Laboratory data

- La2Cu0.995Fe0.005O4 (Fe dopant on Cu site, approximate, magnetically ordered state, for Fe): hyperfine field (measured) 45 T
- Fe0.25NbS2 (for Fe): hyperfine field (measured) 17.7 T
- Fe5Ge3 (P63/mmc, β, B8_2, 2a site, for Fe, 298 K): hyperfine field (measured) 12.2 T
- Ni0.4Cu0.2Zn0.4Fe2O4 (Fd-3m, powder, spinel, A (tetrahedral) site, calcined at 950 C, for Fe, 298 K): hyperfine field (measured) 46.05 T
- BaFe12O19 (ceramic, M-type hexaferrite, 4f1 tetrahedral site, for Fe): hyperfine field (measured) 49 T
- Fe0.65Mn0.262Al0.075C0.01Cu0.003 (polycrystal, fcc austenite, mean of hyperfine field distribution, for Fe, 298 K): hyperfine field (measured) 1.67 T
- Au0.9Mn0.1 (solid solution, Au site with no Mn nearest neighbour, for Au): hyperfine field (measured) 16.5 T
- Fe2O3 (maghemite (γ), B (octahedral) site, for Fe, 300 K): hyperfine field (measured) 50 T
- Tb3Fe5O12 (garnet, octahedral a site, for Fe, 260 K): hyperfine field (measured) 50.4 T
- Fe3O4 (powder, magnetite, A site; magnetite crystallised in quenched CaO-SiO2-iron oxide slag, 4 cm depth, for Fe, 298 K): hyperfine field (measured) 48.9 T
- YFe2 (first of two Fe subspectra, for Fe): hyperfine field (measured) 21.2 T
- Ni (at dilute Fe57 nuclei in Ni host, for Fe, 0 K): hyperfine field (measured) 28 T
- BaFe12O19 (P63/mmc, polycrystal, M-type hexaferrite (magnetoplumbite), 2b site, for Fe, 298 K): hyperfine field (measured) 40.4 T
- FeOOH (akaganeite (β), third of three sextets, for Fe, 4.2 K): hyperfine field (measured) 47.3 T
- Fe2.875Cr0.125Al0.5Si0.5 (Fe with 3 Fe nearest neighbours, for Fe, 298 K): hyperfine field (measured) 14.95 T
- Y2Fe14B (16k1 site, for Fe, 298 K): hyperfine field (measured) 28.3 T
- BaFe12O19 (P63/mmc, polycrystal, M-type hexaferrite (magnetoplumbite), 12k site, for Fe, 298 K): hyperfine field (measured) 41.7 T
- FeOOH (goethite (α), for Fe, 77 K): hyperfine field (measured) 50 T
- Fe2O3 (R-3c, hematite, corrosion product in mixed deposit, for Fe, 300 K): hyperfine field (measured) 51.33 T
- Er2Ge2O7 (for Er, 4.5 K): hyperfine field (measured) 663.7 T
- NiFe2O4 (inverse spinel, octahedral B site, for Fe, 0 K): hyperfine field (measured) 55.5 T
- Fe3O4 (powder, tetrahedral A site, approximate, magnetite segregated from tin-doped magnetite in vacuo, for Fe, 730 K): hyperfine field (measured) 36 T
- FeOOH (δ, approximate, for Fe, 298 K): hyperfine field (measured) 38 T
- Fe (dilute impurity in iron host, for Pd): hyperfine field (measured) 54.7 T
- FeOOH (akaganeite (β), sextet with 29% area, for Fe, 4.2 K): hyperfine field (measured) 47.5 T
- Fe7(Se0.85Te0.15)8 (C site, for Fe, 298 K): hyperfine field (measured) 14.9 T
- GdCo4B (2c site, for Co, 4.2 K): hyperfine field (measured) 5.3 T
- CoGa1.8Fe0.2O4 (Fd-3m, spinel, tetrahedral A site, mean value, zero applied field, low temperature, for Fe): hyperfine field (measured) 46.2 T
- Fe2(SO4)3 (low-temperature saturation value, for Fe): hyperfine field (measured) 55 T
- Ni (dilute 111Cd probe impurity in bulk Ni, 12 Ni neighbours, for Cd): hyperfine field (measured) 6.9 T
- PrCo12B6 (Co in domain-wall centre, for Co, 4.2 K): hyperfine field (measured) 2.33 T
- Fe3O4 (magnetite, inverse spinel, octahedral B site, average Fe(II)/Fe(III), for Fe, 298 K): hyperfine field (measured) 46 T